Values from experiment

composition & method & thermal conductivity [W/(m K)] \\
\hline
GdAlO3 (ceramic, includes radiative heat transfer, 1373 K) & experiment & 3.69 \\
Yb3Al5O12 (Ia-3d, garnet, 300 K) & experiment & 6.9 \\